Values from experiment

formula, source, size of the conduction band offset [eV]
"InP (p-InP on N-CdS, with CdS)", lab-measured, 0.56
"GdScO3 (film, with Si)", lab-measured, 2
"Ge (p-Ge on N,P-GaAs, with GaAs)", lab-measured, 0.15
"HfO2 (film, with Si, HfO2's edge is higher)", lab-measured, 1.5
"ZrO2 (film, with InGaZnO4, ZrO2's edge is higher)", lab-measured, 2.7
"Ga2O3 (C2/m, (-201) face, β, Ga2O3 grown on sapphire, with AlN)", lab-measured, 1.8
"GaSb ((110) face, amorphous Si on GaSb(110), staggered gaps, with Si)", lab-measured, 0.49
"HfO2 (film, ALD film at 200 °C, interfacial oxides present, with In0.53Ga0.47As)", lab-measured, 1.8
"In0.53Ga0.47As (low temperature, about 0 K, with InP, InP's edge is higher, 0 K)", lab-measured, 0.25
"SiO2 (amorphous, film, 8 nm thermal or radical oxide on p-type Si(100), poly-Si gate, with Si)", lab-measured, 3.5
"GaAs ((111) face, InN on GaAs(111), type II, with InN)", lab-measured, 1.7
"CdSe (amorphous Si on cleaved CdSe, staggered gaps, with Si, Si's edge is higher)", lab-measured, 0.57
"SiO2 (amorphous, film, with (Al0.14Ga0.86)2O3, SiO2's edge is higher)", lab-measured, 2.1
"Si (oxide grown on silicon, with SiO2, SiO2's edge is higher)", lab-measured, 3.2
"Al2O3 (amorphous, film, with Si, Al2O3's edge is higher)", lab-measured, 2.2
"Si ((111) face, average value, with CaF2)", lab-measured, 2.8
"GaAs ((001) face, MgO on GaAs(001), with MgO)", lab-measured, 2.2
"Si (with SiO2, SiO2's edge is higher)", lab-measured, 3.1
"SiC ((0001) face, 4H, type II, 8 degree miscut substrate, with ZnO)", lab-measured, 1.5